{"formula": "KTaCl6", "source": "experimental", "melting point [°C]": 410}
{"formula": "Gd5Si3 (P63/mcm, D8_8 hexagonal)", "source": "experimental", "melting point [°C]": 1650}
{"formula": "Pb (commercially pure)", "source": "experimental", "melting point [°C]": 327}
{"formula": "SbBr3", "source": "experimental", "melting point [°C]": 97}
{"formula": "Au2Mg5 (incongruent (peritectic))", "source": "experimental", "melting point [°C]": 796}
{"formula": "TiC (cubic)", "source": "experimental", "melting point [°C]": 3060}
{"formula": "TlI (β (red, cubic))", "source": "experimental", "melting point [°C]": 442}
{"formula": "Ag3AsS3 (trigonal)", "source": "experimental", "melting point [°C]": 490}
{"formula": "Cu (whisker)", "source": "experimental", "melting point [°C]": 1080}
{"formula": "Pt", "source": "experimental", "melting point [°C]": 1760}
{"formula": "Na2HPO4(H2O)12 (incongruent (peritectic))", "source": "experimental", "melting point [°C]": 35}
{"formula": "SrAlF5", "source": "experimental", "melting point [°C]": 870}
{"formula": "Cu2CdSnSe4 (incongruent)", "source": "experimental", "melting point [°C]": 782}
{"formula": "NiCl2 (hexagonal)", "source": "experimental", "melting point [°C]": 1030}
{"formula": "V2O5 (approximate value)", "source": "experimental", "melting point [°C]": 700}
{"formula": "CrB (rhombic)", "source": "experimental", "melting point [°C]": 2050}
{"formula": "ZnI2", "source": "experimental", "melting point [°C]": 442}
{"formula": "LiF", "source": "experimental", "melting point [°C]": 840}
{"formula": "FeAl2O4 (hercynite)", "source": "experimental", "melting point [°C]": 1750}
{"formula": "I2Sb2F11", "source": "experimental", "melting point [°C]": 127}
{"formula": "CaAl4O7 (incongruent)", "source": "experimental", "melting point [°C]": 1770}
{"formula": "KY(WO4)2", "source": "experimental", "melting point [°C]": 1050}
{"formula": "FeSb2 (incongruent)", "source": "experimental", "melting point [°C]": 735}
{"formula": "NaK2(NH2)3 (incongruent)", "source": "experimental", "melting point [°C]": 120}
{"formula": "Al2O3 (α, whisker)", "source": "experimental", "melting point [°C]": 2080}
{"formula": "HClO4(H2O) (solid)", "source": "experimental", "melting point [°C]": 50}
{"formula": "K3ThF7 (congruent)", "source": "experimental", "melting point [°C]": 865}
{"formula": "Sr4B14O25 (incongruent)", "source": "experimental", "melting point [°C]": 1010}
{"formula": "Tl2AgI3", "source": "experimental", "melting point [°C]": 331}
{"formula": "RbI (cubic)", "source": "experimental", "melting point [°C]": 642}
{"formula": "Ar (fcc)", "source": "experimental", "melting point [°C]": -189}
{"formula": "Pt0.826Rh0.174 (solid solution, 10 wt% Rh)", "source": "experimental", "melting point [°C]": 1850}